By experiment, one obtains for Ni (bulk value) a saturation magnetisation of 0.61 T.

By experiment, one obtains for Mn29Zn17.5Fe107O207 a saturation magnetisation of 0.5 T.

By experiment, one obtains for Co62Fe4Ni4Si10B20 (amorphous) a saturation magnetisation of 0.54 T.

Measurements on Co70Fe5Si15B10 (amorphous) yield a saturation magnetisation of 0.84 T.